[measured] Mn6Ni16Si7 (Fm-3m, Th6Mn23 type (G phase)): unit cell = a = 11.154 Å
[measured] Sr0.9Ba0.1CuO2 (P4/mmm, infinite layer): unit cell = a = 3.922 Å, c = 3.43 Å
[measured] MnFe2O4: unit cell = a = 8.5 Å
[measured] DyMnO3 (orthorhombic): unit cell = c = 7.375 Å
[measured] NdS2 (LaS2 type, cubic): unit cell = a = 8.04 Å
[measured] VCl3 (α-TiCl3 type): unit cell = a = 6.01 Å, c = 17.34 Å
[measured] CuCd2GaSe4 (hexagonal): unit cell = a = 4.1 Å, c = 6.73 Å
[measured] NiCr2O4 (Fd-3m, spinel): unit cell = a = 8.305 Å
[measured] MnZn3 (Pm-3m, α, L1_2, below 320 C): unit cell = a = 3.86 Å
[measured] Mo2N (γ-Mo2N cubic): unit cell = a = 4.163 Å
[measured] Ac2O3 (P-3m1, La2O3 type): unit cell = a = 4.078 Å
[measured] NiS (P63/mmc, NiAs type, form stable above 485 C): unit cell = a = 3.439 Å, c = 5.348 Å
[measured] Li5GeP3 (cubic, disordered fluorite-related): unit cell = a = 5.89 Å
[measured] Tb2Si2O7: unit cell = a = 6.623 Å, b = 6.684 Å, c = 12.101 Å
[measured] Fe3O4 (powder, magnetite, submicron powder, median grain 79 nm, reduced to stoichiometry): unit cell = a = 8.39 Å
[measured] CaCO3 (R-3c, calcite): unit cell = a = 4.993 Å, c = 17.05 Å
[measured] Tb2O1.7F0.3Bi (I4/mmm, polycrystal, ThCr2Si2 type, nominal F content, impurity phases present): unit cell = a = 3.904 Å, c = 13.178 Å
[measured] Na(NH4)2Rh(NO2)6 (Fm-3, cubic): unit cell = a = 10.52 Å
[measured] Ni49.3Mn29.9Ga20.8 (NM martensite): unit cell = a = 5.47 Å, c = 6.55 Å
[measured] YbI2 (P-3m1, CdI2 type): unit cell = a = 4.503 Å, c = 6.972 Å
[measured] Cu0.5Mn1.25Sn1.25S4: unit cell = a = 10.43 Å
[measured] B4.3C: unit cell = a = 5.607 Å, c = 12.095 Å
[measured] SiO2 (α-cristobalite, tetragonal): unit cell = a = 4.972 Å, c = 6.921 Å
[measured] CaMgSi2O6 (diopside): unit cell = a = 9.761 Å, b = 8.926 Å, c = 5.258 Å
[measured] C (graphite): unit cell = a = 2.46 Å, c = 6.71 Å
[measured] Mo2C (hexagonal α-Mo2C): unit cell = a = 3.012 Å, c = 4.735 Å
[measured] La2CuO4 (orthorhombic distorted K2NiF4 type): unit cell = b = 5.409 Å
[measured] TiS1.8Te0.2 (P-3m1, CdI2 type): unit cell = a = 3.442 Å, c = 5.808 Å
[measured] Co2TiO4 (Fd-3m, spinel): unit cell = a = 8.431 Å
[measured] Mn0.7Ge0.3Te (Fm-3m, NaCl type): unit cell = a = 5.881 Å
[measured] Co2MnSi (Fm-3m, L21 full Heusler): unit cell = a = 5.656 Å
[measured] In2Mo6Se6 (P63/m): unit cell = c = 4.491 Å